Laboratory data

Q: What saturation magnetostriction has been measured for Y3Fe4.52Sc0.48O12 (garnet, along [100], 77 K)?
A: 1.8 10⁻⁶.

Q: What saturation magnetostriction has been measured for Y3Fe5O12 (Ia-3d, garnet, along [100], 298 K)?
A: -1.4 10⁻⁶.

Q: What saturation magnetostriction has been measured for Ni0.35Zn0.65Fe2O4 (polycrystal, 298 K)?
A: -5 10⁻⁶.

Task: give the experimental result for Y3Fe4.8Ga0.2O12 (garnet, along [111], 300 K).
Answer: saturation magnetostriction -2.1 10⁻⁶

Q: What saturation magnetostriction has been measured for Mg0.63Fe1.26Mn1.11O4 (spinel, along [111])?
A: -2.6 10⁻⁶.

Task: give the experimental result for Fe0.909Al0.091 (along [100], 77 K).
Answer: saturation magnetostriction 34 10⁻⁶

Task: give the experimental result for Ni0.6Fe0.4 (polycrystal, composition in %, 298 K).
Answer: saturation magnetostriction 25 10⁻⁶

Task: give the experimental result for Fe3O4 (spinel, along [100], 298 K).
Answer: saturation magnetostriction -17 10⁻⁶

Q: What saturation magnetostriction has been measured for Co0.5Fe0.5 (approximate composition, typical value, along [100])?
A: 148 10⁻⁶.

Task: give the experimental result for Fe3O4 (magnetite, along [100]).
Answer: saturation magnetostriction -20 10⁻⁶

Q: What saturation magnetostriction has been measured for (MnO)20(MgO)37(Fe2O3)43 (nominal oxide composition, along [111], 300 K)?
A: -13 10⁻⁶.

Q: What saturation magnetostriction has been measured for Fe (bcc, 298 K)?
A: -7 10⁻⁶.